Experimental results

Mg3Nd4Al44O75 (ceramic, magnetoplumbite, microwave, nominal composition, minor unknown phase, 298 K) by measurement -> static permittivity 15
MgTa2O6 (ceramic, 298 K) by measurement -> static permittivity 28
TiO2 (film, gate dielectric on S-passivated InP, no post-metallization anneal) by measurement -> static permittivity 34
BaTi4O9 (ceramic, microwave frequency, citrate route) by measurement -> static permittivity 36
Na0.15La0.15Li0.35Sm0.35TiO3 (ceramic, at microwave (GHz) frequency) by measurement -> static permittivity 117
Sr6Nb4TiO18 (ceramic, at microwave frequency) by measurement -> static permittivity 46
Si (at 750 MHz, 300 K) by measurement -> static permittivity 12
Pb3Sc2WO9 (ceramic, perovskite, at 1 kHz, hot pressed, 298 K) by measurement -> static permittivity 2100
LiNbO3 (clamped (constant strain), along a) by measurement -> static permittivity 44
Sn (Fd-3m, α, doping dependent, 298 K) by measurement -> static permittivity 24
TiO2 (I41/amd, anatase, average over directions) by measurement -> static permittivity 31
BaTiO3 (typical nominal value, nonlinear dielectric) by measurement -> static permittivity 1200
Ba5Nb3TaO15 (ceramic, at microwave frequencies) by measurement -> static permittivity 37
Zr0.8Sn0.2TiO4 (ceramic, microwave frequency, no dopant, sintered at 1600 C) by measurement -> static permittivity 39
SmNbO4 (ceramic, microwave frequency (GHz)) by measurement -> static permittivity 19
Pb5Ge3O11 (along c) by measurement -> static permittivity 40
Li2SO4(H2O) (component 11, 298 K) by measurement -> static permittivity 5.6
HgI2 (α, tetragonal, in the basal plane) by measurement -> static permittivity 26
TlBr (at 1 kHz-10 MHz, 298 K) by measurement -> static permittivity 30
Al2O3 (film, electron-beam evaporated from sapphire in oxygen) by measurement -> static permittivity 8.6
Sn (alpha) by measurement -> static permittivity 24
Li2Mg2(WO4)3 (ceramic, at microwave frequency) by measurement -> static permittivity 8.2
C (Fd-3m, diamond, bulk) by measurement -> static permittivity 5.7
BaTiO3 (ferroelectric single crystal, along a) by measurement -> static permittivity 4400
CaCO3 (R-3c, calcite, at 75 cm wavelength (about 400 MHz), in the basal plane) by measurement -> static permittivity 8.5
CaSO4(H2O)2 (gypsum, mineral, radio to microwave frequency) by measurement -> static permittivity 7.9
Ba2NaNb5O15 (orthorhombic, unclamped (constant stress), along a, 296 K) by measurement -> static permittivity 235
Sr4Ta2O9 (ceramic, at microwave frequency) by measurement -> static permittivity 38
K0.16Na0.84NbO3 (film, eps33, at 10 or 100 kHz) by measurement -> static permittivity 320
Sr2NdSbO6 (tetragonal, at 1 MHz) by measurement -> static permittivity 11
PbTiO3 (ceramic, tetragonal perovskite, approximate, 298 K) by measurement -> static permittivity 200
LiF (at 100 Hz-10 GHz, 298 K) by measurement -> static permittivity 9